Experimental results

formula & method & refractive index \\
\hline
BaAl2(CO3)2(OH)4(H2O)3 (P-1, at 589 nm, hydrodresserite, greatest principal value) & experiment & 1.6 \\
TlBr0.457I0.543 (at 10000 nm, KRS-5, smoothed tabulation, 298 K) & experiment & 2.4 \\
Si (infrared, 4.5 to 5.1 um region) & experiment & 3.4 \\
AgI (at 1318 nm, hexagonal, in the basal plane) & experiment & 2.1 \\
H5CoF7(H2O)6 (at 589 nm, greatest principal value) & experiment & 1.4 \\
Zn2SiO4 (at 589 nm, biaxial form, birefringence 0.009, middle principal value) & experiment & 1.7 \\
LiAlSi4O10 (at 589 nm, petalite, colourless gem stone, middle principal value) & experiment & 1.5 \\
Al2(SO4)3(H2O)14 (at 589 nm, meta-alunogen, greatest principal value) & experiment & 1.5 \\
KCl (at 10600 nm, sylvite) & experiment & 1.4 \\
KAlSi3O8 (at 589 nm, microcline, mean index) & experiment & 1.5 \\
CaMnMg2(H2O)8Fe2(OH)2(PO4)4 (P2/c, at 589 nm, jahnsite, middle principal value) & experiment & 1.7 \\
RbHSO4 (at 589 nm, orthorhombic) & experiment & 1.5 \\
ZnSe (at 2000 nm, vacuum deposited, Irtran-4) & experiment & 2.5 \\
(NH4)2Zn(SO4)2(H2O)6 (at 589 nm, middle principal value) & experiment & 1.5 \\
SrAl2Si2O8 (at 589 nm, synthetic fibres, feldspar structure uncertain, least principal value) & experiment & 1.6 \\
Ca3Al2(SiO4)3 (polycrystal, at 589 nm, grossular garnet, massive green natural material) & experiment & 1.7 \\
K0.45Ba0.55Al1.55Si2.45O8 (at 589 nm, hyalophane, natural mineral, Cn55, middle principal value) & experiment & 1.6 \\
BaSO4 (at 589 nm, baryte, mean over polarisations) & experiment & 1.6 \\
Pt(NH3)2Br2 (isomer with NH3 trans to NH3, least principal value) & experiment & 1.7 \\
Li2B4O7 (at 1100 nm, in the basal plane, 293 K) & experiment & 1.6 \\
LiF (Fm-3m, at 486 nm, rock-salt) & experiment & 1.4 \\
Cu3Ba(VO4)2(OH)2 (at 589 nm, vesignieite, middle principal value) & experiment & 2.1 \\
RbCl (at 589 nm, 6-coordinate polymorph) & experiment & 1.5 \\
CaCO3 (Pnma, at 687 nm, aragonite, least principal value) & experiment & 1.5 \\